Values from experiment

CaBi2Ta2O9 (ceramic, bismuth layer-structured) by measurement -> ferroelectric Curie temperature 923 °C
Pb(Mg0.3333Nb0.6667)0.67Ti0.33O3 (ceramic, perovskite) by measurement -> ferroelectric Curie temperature 160 °C
Sr2Nb2O7 (perovskite layer structure) by measurement -> ferroelectric Curie temperature 1342 °C
Bi4Ti2.86Nb0.14O12 (ceramic) by measurement -> ferroelectric Curie temperature 655 °C